## Ca2NaMn2(VO4)3 (Ia-3d, palenzonaite, garnet type)
Lab-measured results
unit cell: a = 12.534 Å

## Pb0.944Cd0.056Te (300 K)
Lab-measured results
unit cell: a = 6.437 Å